Experimental results

According to lab measurements, CrSBr (bulk, zero field) has a Néel temperature of 132 K.
According to lab measurements, EuNi2As2 has a Néel temperature of 14 K.
In the laboratory, MnO (fcc) shows a Néel temperature of 116 K.
In the laboratory, La2CuO4 (orthorhombic, approximate, maximum value for undoped compound) shows a Néel temperature of 300 K.
In the laboratory, Tm shows a Néel temperature of 56 K.
According to lab measurements, YBa2Cu2.64Fe0.36O6.4 (upper transition, k=[1/2,1/2,0]; reorders at lower T) has a Néel temperature of 410 K.
According to lab measurements, HoMnO3 (hexagonal, approximate value) has a Néel temperature of 76 K.
In the laboratory, Sr8La6Cu24O41 shows a Néel temperature of 16 K.
According to lab measurements, Co2AlO4 (spinel) has a Néel temperature of 30 K.
According to lab measurements, CeOs4Sb12 (spin-density-wave transition) has a Néel temperature of 0.9 K.
According to lab measurements, Mn (approximate) has a Néel temperature of 100 K.
In the laboratory, MnF2 (P42/mnm, rutile) shows a Néel temperature of 66 K.
According to lab measurements, Gd1.01S0.95 has a Néel temperature of 48 K.
According to lab measurements, DyCrO4 (I41/a, powder, scheelite) has a Néel temperature of 20 K.
According to lab measurements, CsNiCl3 has a Néel temperature of 4.5 K.
According to lab measurements, CaV2O4 (Pnma, calcium ferrite type, sample dependent, probably through Ca deficiency) has a Néel temperature of 78 K.